Reported measurements

[lab-measured] P: heat capacity = 23.84 J/(mol K)
[lab-measured] Lu (hexagonal, 273 K): heat capacity = 27 J/(mol K)
[lab-measured] Sn (white, 298 K): heat capacity = 26.82 J/(mol K)
[lab-measured] K2O (298 K): heat capacity = 72 J/(mol K)
[lab-measured] SnS2 (298 K): heat capacity = 70 J/(mol K)
[lab-measured] Ni2P (298 K): heat capacity = 64.81 J/(mol K)
[lab-measured] InP (300 K): heat capacity = 45.12 J/(mol K)
[lab-measured] Sn (β (white), 298 K): heat capacity = 27.11 J/(mol K)
[lab-measured] BaCl2(H2O)2 (298 K): heat capacity = 161.96 J/(mol K)
[lab-measured] Co (298 K): heat capacity = 25.57 J/(mol K)
[lab-measured] MgCO3 (298 K): heat capacity = 76.21 J/(mol K)
[lab-measured] K2HPO4 (298 K): heat capacity = 141.29 J/(mol K)